## PtS2 (CdI2 type, 298 K)
Measured results
formation enthalpy: -26.7 kcal/mol